Si (intrinsic doping, inert-ambient term, for B, 1113 to 1473 K) was studied experimentally, and its diffusion prefactor D0 equals 24 cm²/s.
As measured, Fe (γ, for S, 1223 to 1625 K) is found to have a diffusion prefactor D0 of 7.5 cm²/s.
Ge (for Ge, 1039 to 1201 K) was studied experimentally, and its diffusion prefactor D0 equals 7.7 cm²/s.
Al (polycrystal, for Cs, 453 to 573 K) was studied experimentally, and its diffusion prefactor D0 equals 0.0104 cm²/s.
SiO2 (amorphous, film, arsenosilicate glass source, 0.8 mol %, Ar, for As) was studied experimentally, and its diffusion prefactor D0 equals 248 cm²/s.
As measured, Si (intrinsic Si, neutral-vacancy component, for B) is found to have a diffusion prefactor D0 of 0.037 cm²/s.
As measured, Cu (for Si, 973 to 1073 K) is found to have a diffusion prefactor D0 of 0.037 cm²/s.
Mo (for N, 1473 to 2373 K) was studied experimentally, and its diffusion prefactor D0 equals 0.0043 cm²/s.
As measured, Fe (α, dilute solution, for C, 293 to 773 K) is found to have a diffusion prefactor D0 of 0.0029 cm²/s.
Y2O3 (ceramic, in vacuum, for Y, 1673 to 2073 K) was studied experimentally, and its diffusion prefactor D0 equals 0.00024 cm²/s.
As measured, Cr0.112Fe0.115Ni0.773 (polycrystal, for Fe, 1286 to 1536 K) is found to have a diffusion prefactor D0 of 1.73 cm²/s.
As measured, Mo (for Li, 1843 to 2243 K) is found to have a diffusion prefactor D0 of 0.01 cm²/s.
As measured, Co0.499Ni0.501 (chemical interdiffusion, for Ni, 1153 to 1573 K) is found to have a diffusion prefactor D0 of 0.48 cm²/s.
As measured, PbS (Pb excess 1e18 per cm3, for S, 773 to 1023 K) is found to have a diffusion prefactor D0 of 6.8e-05 cm²/s.
As measured, Ag0.17Au0.83 (110mAg tracer, for Ag, 923 to 1284 K) is found to have a diffusion prefactor D0 of 0.09 cm²/s.
As measured, Cd (same parallel and perpendicular to c, for Hg, 428 to 573 K) is found to have a diffusion prefactor D0 of 0.212 cm²/s.
Fe (austenite, for C) was studied experimentally, and its diffusion prefactor D0 equals 0.2 cm²/s.
As measured, Nb (polycrystal, for Zr, 1855 to 2357 K) is found to have a diffusion prefactor D0 of 0.47 cm²/s.
Nb0.05Zr0.95 (polycrystal, for Nb, 1473 to 1773 K) was studied experimentally, and its diffusion prefactor D0 equals 0.046 cm²/s.
SiO2 (amorphous, silica glass, molecular diffusion, from two measurements, for O2) was studied experimentally, and its diffusion prefactor D0 equals 0.00029 cm²/s.
Ti (Im-3m, β (bcc), low-temperature range of non-Arrhenius data, for P, 1173 to 1523 K) was studied experimentally, and its diffusion prefactor D0 equals 0.0036 cm²/s.
As measured, CdSe (Cd-saturated, for Cd, 818 to 1212 K) is found to have a diffusion prefactor D0 of 0.092 cm²/s.
HfC0.97 (for C, 2473 to 3073 K) was studied experimentally, and its diffusion prefactor D0 equals 63 cm²/s.
Cu (fcc, for H, 720 to 1200 K) was studied experimentally, and its diffusion prefactor D0 equals 0.01131 cm²/s.